Experimental results

As measured, Hg2Br2 (298 K) is found to have a heat capacity of 104.6 J/(mol K).
As measured, Re (293 K) is found to have a heat capacity of 25.7 J/(mol K).
As measured, LiI (298 K) is found to have a heat capacity of 51 J/(mol K).
As measured, Rb (293 K) is found to have a heat capacity of 30.3 J/(mol K).
Li (273 K) was studied experimentally, and its heat capacity equals 22.96 J/(mol K).
As measured, ZrO2 (298 K) is found to have a heat capacity of 56.05 J/(mol K).
LiF (fcc, 298 K) was studied experimentally, and its heat capacity equals 41.6 J/(mol K).
As measured, Sc (298 K) is found to have a heat capacity of 25.4 J/(mol K).
As measured, GaAs is found to have a heat capacity of 45.8 J/(mol K).
As measured, BeO (293 K) is found to have a heat capacity of 25 J/(mol K).
NaAlSi3O8 (low albite, presumably 298 K) was studied experimentally, and its heat capacity equals 205 J/(mol K).
As measured, H2O (ice Ih, 273.15 K) is found to have a heat capacity of 37.8 J/(mol K).
As measured, Pb (300 K) is found to have a heat capacity of 26.96 J/(mol K).
As measured, Mg (298 K) is found to have a heat capacity of 24.72 J/(mol K).
As measured, SiO2 (amorphous, 99.5% silica glass, nominal) is found to have a heat capacity of 45 J/(mol K).
As measured, Si3N4 (ceramic, pressureless sintered, density 3.08 g/cm3) is found to have a heat capacity of 111 J/(mol K).